Researchers measured Nb (sublimation enthalpy at 298 K, 298 K) and found that its cohesive energy is 733 kJ/mol.
Researchers measured Fe (heat of sublimation at 298 K, 298 K) and found that its cohesive energy is 416 kJ/mol.
Researchers measured Th (standard sublimation enthalpy, 298 K) and found that its cohesive energy is 602 kJ/mol.
When Os (enthalpy of atomization) is measured, the cohesive energy is 782 kJ/mol.
Researchers measured Na (enthalpy of atomisation, standard conditions, 298 K) and found that its cohesive energy is 108 kJ/mol.
When Hf (enthalpy of atomization to monatomic gas at 298 K, 298 K) is measured, the cohesive energy is 620.1 kJ/mol.
Researchers measured Ba (atomisation enthalpy at 298 K, 298 K) and found that its cohesive energy is 178 kJ/mol.
When SiO2 (enthalpy of atomisation at 298.15 K, 298.15 K) is measured, the cohesive energy is 1864.9 kJ/mol.
When Rh (enthalpy of formation of monatomic gas) is measured, the cohesive energy is 556 kJ/mol.
When Sr (atomization enthalpy of standard state, 298 K) is measured, the cohesive energy is 163.6 kJ/mol.
When Se (enthalpy of atomization at 298 K, from standard state, 298 K) is measured, the cohesive energy is 227.2 kJ/mol.
When Co (sublimation enthalpy to atoms at 298 K, 298 K) is measured, the cohesive energy is 428.4 kJ/mol.
Researchers measured Au (atomisation enthalpy at 298 K, 298 K) and found that its cohesive energy is 368 kJ/mol.
Researchers measured Nb (Im-3m, bcc, sublimation enthalpy at 298 K, 298 K) and found that its cohesive energy is 725.9 kJ/mol.
When Y (enthalpy of sublimation at 25 C, 298 K) is measured, the cohesive energy is 424.9 kJ/mol.
Researchers measured Ne (solid, sublimation enthalpy) and found that its cohesive energy is 2.085 kJ/mol.